Laboratory data

compound	linear thermal expansion coefficient (experimental) [10⁻⁶/K]
InP (F-43m, zincblende)	4.3
CeS1.4 (with 1.5 at% Mo impurity, 293 to 1273 K)	12.5
Ta2N (hexagonal)	5.22
NbB2 (293 to 2273 K)	8.5
ThO2 (thorianite, 373 to 1273 K)	10
La0.6Sr0.4MnO3	12.7
NaCl (288 to 343 K)	40.49
ZrSiO4 (I41/amd, ceramic, zircon, mean up to 1400 C, approximate)	4.5
PdTe2 (P-3m1, Cd(OH)2 (C6) type, along c, 293 to 557 K)	30
Al2O3 (ceramic, cofired laminated package ceramic, 298 K)	5.4
BaPrCo2O6 (double perovskite, oxygen-deficient (O6-delta), wide-range average, may include chemical expansion, 293 to 1073 K)	24.6
Al (fcc, 298 K)	23.7